Reported measurements

## KIO3 (at 2 MHz)
Experimental results
static permittivity: 16.9

## CdTiO3 (293 K)
Experimental results
static permittivity: 200

## BeO (at 10 GHz)
Experimental results
static permittivity: 6.7

## MnWO4 (component eps22, 5-500 kHz, 298 K)
Experimental results
static permittivity: 14.3